Values from experiment

La1.75Ba0.25CuO4 (ceramic, tetragonal, relative to Fe metal; dilute 57Fe probe on Cu site, for Fe, 298 K) | experimental | isomer shift 0.29 mm/s